The band gap is 0.17 eV for Tl2GeTe5, 0 eV for Tl, 1.4 eV for Tl2O3, 1.21 eV for TlInSe2, 2.2 eV for Tl4SiS4, 0 eV for Tl3Y, 1.4 eV for TlS2, 2.6 eV for Tl2Ge2S5, 0 eV for AuTl and 0.74 eV for TlSe.